{"formula": "La0.7Ba0.3MnO3 (R-3c, polycrystal, rhombohedral perovskite)", "source": "experimental", "unit cell": "a = 5.535 Å, c = 13.5 Å"}
{"formula": "Gd2Co7 (P63/mmc, α, Ce2Ni7 type)", "source": "experimental", "unit cell": "a = 5.022 Å, c = 24.19 Å"}
{"formula": "Al2SiO5 (sillimanite)", "source": "experimental", "unit cell": "a = 7.488 Å, b = 7.681 Å, c = 5.777 Å"}
{"formula": "CuInS2 (298 K)", "source": "experimental", "unit cell": "a = 5.52 Å"}
{"formula": "MnCa6(Be2O(OH))2(Si3O10)2 (harstigite)", "source": "experimental", "unit cell": "a = 13.9 Å, b = 13.62 Å"}
{"formula": "Ag4K6P10O30(H2O)10 (triclinic cell)", "source": "experimental", "unit cell": "a = 14.267 Å, b = 7.305 Å, c = 10.319 Å"}
{"formula": "NaAlSiO4 (calcium ferrite type, quenched from high pressure, Exp. 2, 298 K)", "source": "experimental", "unit cell": "a = 10.166 Å, b = 8.683 Å, c = 2.735 Å"}
{"formula": "DySbTe3 (R-3m, Bi2Te2S type)", "source": "experimental", "unit cell": "a = 4.5 Å, c = 30.38 Å"}
{"formula": "RbHS (Fm-3m, B1 type, high-temperature phase, above 130 C)", "source": "experimental", "unit cell": "a = 6.92 Å"}
{"formula": "Ga2Ge4.2Mo2.8 (P6222, powder, CrSi2 type)", "source": "experimental", "unit cell": "a = 4.839 Å, c = 6.686 Å"}
{"formula": "Pr1.106Fe4B4 (Fe-B sublattice subcell of composite structure, 298 K)", "source": "experimental", "unit cell": "c = 3.904 Å"}
{"formula": "CeCoGe3 (I4mm, BaNiSn3 type)", "source": "experimental", "unit cell": "a = 4.32 Å"}
{"formula": "PbZn2(AsO4)2(H2O)2 (helmutwinklerite, triclinic supercell)", "source": "experimental", "unit cell": "a = 22.4 Å, b = 22.44 Å, c = 7.62 Å"}
{"formula": "CoSn(SO4)3 (rhombohedral, hexagonal setting)", "source": "experimental", "unit cell": "a = 8.231 Å, c = 22.834 Å"}
{"formula": "CuF2 (monoclinic)", "source": "experimental", "unit cell": "a = 5.362 Å, b = 4.569 Å, c = 3.309 Å"}
{"formula": "Yb11Ni60C6 (Im-3m, cubic)", "source": "experimental", "unit cell": "a = 12.425 Å"}
{"formula": "Ca14MgSb10.9Sn0.1 (powder, nominal composition)", "source": "experimental", "unit cell": "a = 16.73 Å, c = 22.59 Å"}
{"formula": "NaAlSi3O8 (low albite, 300 K)", "source": "experimental", "unit cell": "a = 8.14 Å, b = 12.79 Å, c = 7.16 Å"}
{"formula": "LuI3 (R-3, BiI3 type)", "source": "experimental", "unit cell": "a = 7.395 Å, c = 20.71 Å"}
{"formula": "LiF (Fm-3m, NaCl type)", "source": "experimental", "unit cell": "a = 3.99 Å"}
{"formula": "Bi2.75Nd0.25Ti1.5W0.5O9 (powder, orthorhombic Aurivillius m=2)", "source": "experimental", "unit cell": "a = 5.386 Å, b = 5.374 Å, c = 24.857 Å"}
{"formula": "TiSi (B27 (FeB type))", "source": "experimental", "unit cell": "a = 6.53 Å, b = 3.64 Å, c = 5 Å"}
{"formula": "WC", "source": "experimental", "unit cell": "a = 2.906 Å, c = 2.837 Å"}
{"formula": "Ni4W (body-centred tetragonal)", "source": "experimental", "unit cell": "a = 5.73 Å, c = 3.55 Å"}